Experimental results

## Ti2O3 (R-3c, α-Al2O3 type, Hill average of single-crystal constants, 300 K)
Measured results
longitudinal speed of sound: 8.523 km/s

## GaAs (low temperature, along [100])
Measured results
longitudinal speed of sound: 4.8 km/s

## NaCl (Fm-3m, rock salt, Hill average of measured single-crystal constants, 300 K)
Measured results
longitudinal speed of sound: 4.547 km/s

## Mg0.8Fe0.2O (magnesiowüstite)
Measured results
longitudinal speed of sound: 8.7 km/s